Laboratory data

compound, source, cohesive energy [eV per atom]
AlF3, lab-measured, 5.35
Ag (heat of sublimation), lab-measured, 2.84